Experimental results

As2Se3 (amorphous) by measurement -> longitudinal speed of sound 2.2 km/s
Na0.42Ca0.58Al1.58Si2.42O8 (plagioclase, along [010]) by measurement -> longitudinal speed of sound 7.7 km/s
MgO (298 K) by measurement -> longitudinal speed of sound 9.7 km/s
Si0.65H0.35 (amorphous, film, a-Si:H, about 35 at% H, deposited at 300 K) by measurement -> longitudinal speed of sound 7.4 km/s
MgAl2O4 (Fd-3m, spinel, natural ordered spinel, isotropic average from single-crystal elastic constants, 723 K) by measurement -> longitudinal speed of sound 9.7 km/s
Na (along [110], 210 K) by measurement -> longitudinal speed of sound 3.3 km/s
MgSiO3 (Pbca, orthoenstatite, Voigt-Reuss-Hill average, 298 K) by measurement -> longitudinal speed of sound 8.3 km/s
AgCl (along [100], 293 K) by measurement -> longitudinal speed of sound 3.3 km/s
Na0.5K0.5NbO3 (poled, along polarisation (0° cut)) by measurement -> longitudinal speed of sound 6.9 km/s
ErBa2Cu3O6.9 (ceramic, 123, corrected for porosity, 10 MHz, 80 K) by measurement -> longitudinal speed of sound 4.4 km/s
B4C (ceramic, elastic shock wave velocity) by measurement -> longitudinal speed of sound 13 km/s
Mg9(SiO4)4(OH)2 (clinohumite, Hill average of single-crystal elastic constants) by measurement -> longitudinal speed of sound 8.2 km/s